Laboratory data

According to lab measurements, Y (P63/mmc, hcp, adiabatic, 300 K) has an elastic constant C13 of 21 GPa.
According to lab measurements, Cd (P63/mmc, hcp (Mg type)) has an elastic constant C13 of 40 GPa.